Reported measurements

compound	elastic constant C11 (experimental) [GPa]
HgTe (290 K)	54.8